| Material | $E_g$ (eV) |
|---|---|
| CaNbO2N | 2.0 |
| Nb2N | 0 |
| La3NbO7 | 3.9 |
| Nb3Sn2 | 0 |